As measured, Se (α, 298.15 K) is found to have a standard entropy of 42.442 J/(mol K). K2SiO3 (298.15 K) was studied experimentally, and its standard entropy equals 146.15 J/(mol K). As measured, (NH4)2SO4 (orthorhombic, 298 K) is found to have a standard entropy of 220.1 J/(mol K). As measured, NbO (298 K) is found to have a standard entropy of 50.242 J/(mol K). Sn (white, 298 K) was studied experimentally, and its standard entropy equals 51.2 J/(mol K). As measured, Al2O3 (R-3c, corundum, 298.15 K) is found to have a standard entropy of 50.82 J/(mol K). As measured, CaZrTi2O7 (zirconolite, 298.15 K) is found to have a standard entropy of 193.3 J/(mol K). P (P4 molecular solid, 298 K) was studied experimentally, and its standard entropy equals 41.1 J/(mol K). As measured, ZnCO3 (298.15 K) is found to have a standard entropy of 82.4 J/(mol K). Lu (P63/mmc, hcp (A3), 298 K) was studied experimentally, and its standard entropy equals 51.4 J/(mol K). As measured, Zn (298.15 K) is found to have a standard entropy of 41.717 J/(mol K). VO2 (298 K) was studied experimentally, and its standard entropy equals 51 J/(mol K). SiO2 (α-quartz, 298.15 K) was studied experimentally, and its standard entropy equals 41.34 J/(mol K). As measured, TlI (298.15 K) is found to have a standard entropy of 127.7 J/(mol K). La (298 K) was studied experimentally, and its standard entropy equals 57 J/(mol K). As measured, Cs2O (hexagonal, 298 K) is found to have a standard entropy of 146.9 J/(mol K). As measured, ScCl3 (298 K) is found to have a standard entropy of 121 J/(mol K). As measured, Ba(BrO3)2 (298 K) is found to have a standard entropy of 243 J/(mol K). CoCl2 (298 K) was studied experimentally, and its standard entropy equals 103 J/(mol K). V5Si3 (298 K) was studied experimentally, and its standard entropy equals 208.78 J/(mol K). As measured, Pb2SiO4 (298 K) is found to have a standard entropy of 186.6 J/(mol K). Fe3C (alpha-cementite) was studied experimentally, and its standard entropy equals 101.2 J/(mol K). MoO3 (orthorhombic, 298 K) was studied experimentally, and its standard entropy equals 77.7 J/(mol K). As measured, Co(OH)2 (P-3m1, brucite type) is found to have a standard entropy of 79 J/(mol K).